As measured, Al (99.99% purity) is found to have a melting point of 660.1 °C.

Sc2O3 (Cr-doped) was studied experimentally, and its melting point equals 2400 °C.

As measured, InSb (cubic) is found to have a melting point of 524 °C.

As measured, YB12 (incongruent, peritectic) is found to have a melting point of 2200 °C.

As measured, Mg2Sn (Fm-3m, anti-CaF2 type) is found to have a melting point of 773 °C.

Gd3Ga5O12 (garnet, congruent, approximate) was studied experimentally, and its melting point equals 1750 °C.

As measured, ClF4Sb4F21 (congruent) is found to have a melting point of 62 °C.

As measured, AgGaSiSe4 (orthorhombic, congruent) is found to have a melting point of 759 °C.